Reported measurements

formula & method & unit cell \\
\hline
Al1.7N0.3O2.1 (γ, 30 mol% AlN) & experiment & a = 7.938 Å \\
DyFeO3 (powder, orthorhombic Pbnm) & experiment & a = 5.303 Å, b = 5.598 Å, c = 7.623 Å \\
TaC (Fm-3m, NaCl type) & experiment & a = 4.459 Å \\
Ce0.5Y0.5PdAl (P-62m, ZrNiAl type, phase 2 (larger c/a) of two coexisting isostructural phases, 300 K) & experiment & a = 7.192 Å, c = 4.147 Å \\
ErCr4Al8 (I4/mmm, CeMn4Al8 type) & experiment & a = 8.901 Å, c = 5.123 Å \\
TaSe2 (α, hexagonal) & experiment & a = 3.429 Å, c = 12.73 Å \\
InS & experiment & a = 3.94 Å, b = 4.44 Å, c = 10.64 Å \\
TiO2 (TiO2 II, high-pressure phase made at 40 kbar, 450 C) & experiment & b = 5.497 Å, c = 4.939 Å \\